Researchers measured Ta (cI2) and found that its unit cell is a = 3.298 Å.
Researchers measured XeF6 (phase I, monoclinic) and found that its unit cell is a = 9.33 Å, b = 10.96 Å, c = 8.95 Å.
Researchers measured EuTiO3 (cubic perovskite, doubled perovskite cell) and found that its unit cell is a = 7.81 Å.
When Li2CsC60 (fcc) is measured, the unit cell is a = 14.12 Å.
When V2C (β, hexagonal) is measured, the unit cell is c = 4.579 Å.
When InAs (unstrained) is measured, the unit cell is a = 6.06 Å.
When Ni2RhS4 (spinel) is measured, the unit cell is a = 9.6 Å.
Researchers measured Fe7S8 (NiAs-type superstructure) and found that its unit cell is a = 6.865 Å, c = 17.046 Å.
When AlPO4 (orthorhombic (pseudotetragonal)) is measured, the unit cell is c = 6.994 Å.
When Ce2Zr2.82Ba0.06Nb0.12(MoO4)9 (R-3c, ceramic, trigonal, 298 K) is measured, the unit cell is a = 9.834 Å, c = 58.888 Å.
Researchers measured AgSbTe2 (composition may be Ag19Sb29Te52, 298 K) and found that its unit cell is a = 6.078 Å.
When PbPd3 (Pm-3m, ordered Cu3Au type) is measured, the unit cell is a = 4.022 Å.
When AgHgSI (high-temperature modification, orthorhombic) is measured, the unit cell is b = 8.47 Å.
Researchers measured LiSiON (β, monoclinic) and found that its unit cell is a = 9.19 Å, b = 4.779 Å, c = 5.428 Å.
Researchers measured GdSi and found that its unit cell is a = 8 Å, b = 3.85 Å, c = 5.73 Å.
Researchers measured In2.1Pb4Bi3.9Se13 (orthorhombic) and found that its unit cell is a = 22.273 Å, b = 27.488 Å, c = 4.142 Å.
Researchers measured Zr(SO4)2(H2O)4 (orthorhombic) and found that its unit cell is a = 11.62 Å, b = 25.92 Å, c = 5.532 Å.
When HoNi4Au (F-43m, MgSnCu4 type) is measured, the unit cell is a = 7.034 Å.
When MoSi2 (α, tetragonal) is measured, the unit cell is a = 3.206 Å, c = 7.845 Å.
When ZrTe5 (monoclinic polytype, stoichiometry of polytype not verified) is measured, the unit cell is a = 14.59 Å, b = 3.98 Å, c = 31.29 Å.
Researchers measured Na0.3K0.7Cl and found that its unit cell is a = 6.119 Å.
Researchers measured Ca2Mg5Si8O22(OH)2 (tremolite, monoclinic) and found that its unit cell is a = 9.8 Å, b = 17.9 Å, c = 5.28 Å.
Researchers measured TiN (Fm-3m, NaCl type, 50.0 at.% N, 298 K) and found that its unit cell is a = 4.241 Å.
When Tl0.5Bi0.5Sr2CaCu2O7 (P4/mmm, tetragonal) is measured, the unit cell is a = 3.796 Å, c = 12.113 Å.
Researchers measured Cs2TlFeF6 (Fm-3m, cubic elpasolite) and found that its unit cell is a = 9.222 Å.
When InSnCo3S2 (rhombohedral) is measured, the unit cell is a = 5.314 Å.
When Ca (Im-3m, β, bcc, above 443 C) is measured, the unit cell is a = 4.48 Å.
When B4C (rhombohedral) is measured, the unit cell is c = 12.086 Å.
When Y3Ga3.8In0.2CrO12 (Ia-3d, garnet) is measured, the unit cell is a = 12.309 Å.
When Nd6Ge2.5S14 (hexagonal, Dy6Ge2.5S14 type) is measured, the unit cell is a = 10.05 Å, c = 5.82 Å.
When NaCe9(SiO4)6O2 (P63/m, powder, apatite) is measured, the unit cell is a = 9.628 Å, c = 7.117 Å.
When La0.5Ca0.25MnO3 (ceramic, orthorhombic perovskite, 298 K) is measured, the unit cell is a = 5.47 Å, b = 7.752 Å, c = 5.456 Å.